Values from experiment

compound, source, band gap [eV]
TiO2 (300 K), experimental, 3.03
"Zn2In2S5 (R3m, IIIa, direct, E perpendicular to c, absorption, in the basal plane, 300 K)", experimental, 2.7
Ag2PbGeS4 (orthorhombic), experimental, 1.68
Ga5As3Se3 (sphalerite type), experimental, 1.6
"CuIn(Se0.45S0.55)2 (film, solar cell absorber layer)", experimental, 1.27
BN (c), experimental, 6.1
Tl2SnS3 (indirect), experimental, 1.44
"Ru2Si3 (Pbcn, orthorhombic, resistivity vs temperature)", experimental, 1.08
AlN, experimental, 6.28
CuInSe2 (approximate), experimental, 1.0
"GaAs (film, low temperature, -400 mV bias, photocurrent onset)", experimental, 1.51
"GaSb (direct, p-type, optical absorption edge, 80 K)", experimental, 0.8
"Cu2ZnSnSe4 (kesterite, direct, at zone centre, photoluminescence)", experimental, 0.95
"ZnTe (cubic, 298 K)", experimental, 2.2
"ZnS (cubic, 300 K)", experimental, 3.66
"Cu2ZnGeS4 (Pmn21, wurtz-stannite, indirect, E parallel to a, extrapolated to 0 K, polarised optical absorption, 0 K)", experimental, 2.07
"CuCl (F-43m, zincblende)", experimental, 3.4
CsSb (P212121), experimental, 0.61
"La2NiO4 (K2NiF4 type, stoichiometric, insulating)", experimental, 4.0
"SiO2 (amorphous, 298 K)", experimental, 9.0
"Na6Cd7S10 (monoclinic, 298 K)", experimental, 2.62
As2S3 (monoclinic), experimental, 2.6
"SnO2 (cassiterite, natural crystal, not very pure)", experimental, 3.54
"AlP (F-43m, zincblende, 0 K)", experimental, 2.51